Reported measurements

LiHSeO4 (Se-OH, O is H donor, for Se-O) by measurement -> bond length 1.707 Å